Experiments find that Cs2SnI6 (Fm-3m, film, K2PtCl6 type) has an electron mobility of 3 cm²/(V s). Experiments find that ZnO (film, 4.3e+19 carriers per cm³, Sb-doped, 1 at.% Sb target, 2e-3 mbar O2, Hall, 298 K) has an electron mobility of 45.41 cm²/(V s). Experiments find that SiO2 (300 K) has an electron mobility of 20 cm²/(V s). Experiments find that SiC (F-43m, 3C, maximum, 300 K) has an electron mobility of 900 cm²/(V s). Experiment gives Ga2O3 (C2/m, 3e+18 carriers per cm³, β, n-type, Si-doped, Hall) an electron mobility of 80 cm²/(V s). Experiment gives CdS (P63mc, wurtzite) an electron mobility of 400 cm²/(V s). Experiment gives GaN (P63mc, wurtzite, 298 K) an electron mobility of 1250 cm²/(V s). Experiments find that Si (approximate, 300 K) has an electron mobility of 1500 cm²/(V s).